- IrO2: density (measured) 12 g/cm³
- (NH4)2Pb(SO4)2 (rhombohedral, calculated from lattice parameters): density (measured) 3.7 g/cm³